Laboratory data

In the laboratory, MgV2O4 (spinel) shows a Curie-Weiss temperature of -600 K.
In the laboratory, Pb0.96Mn0.04Te (Curie-Weiss fit with diamagnetic host term) shows a Curie-Weiss temperature of -1.3 K.
According to lab measurements, Mn0.3NbS2 (fit above 100 K) has a Curie-Weiss temperature of 58 K.
According to lab measurements, CeIrSi3 (I4mm, BaNiSn3 type, along [100]) has a Curie-Weiss temperature of -186 K.
In the laboratory, CuCrTiS4 (Fd-3m, spinel, another sample) shows a Curie-Weiss temperature of 25 K.
According to lab measurements, Ni (Curie-Weiss fit 740-970 K) has a Curie-Weiss temperature of 654.1 K.
In the laboratory, CdCr2O4 (Fd-3m, spinel) shows a Curie-Weiss temperature of -88 K.
According to lab measurements, CeC2 has a Curie-Weiss temperature of -61 K.
According to lab measurements, Dy (α, in the basal plane) has a Curie-Weiss temperature of 169 K.
In the laboratory, Ag0.934Mn0.066 (approximate high-temperature Curie-Weiss fit, 693 to 953 K) shows a Curie-Weiss temperature of 95 K.
According to lab measurements, Na2Cr(SO4)2(H2O)2 has a Curie-Weiss temperature of -4 K.
According to lab measurements, NaTbMnWO6 (P21) has a Curie-Weiss temperature of -27 K.